GeSe has a bandgap of 1.16 eV. What is the bandgap of UAsSe? It has none, as it is a metal. BaGa2GeSe6 has a bandgap of 2.22 eV. The bandgap of InSe is 1.25 eV.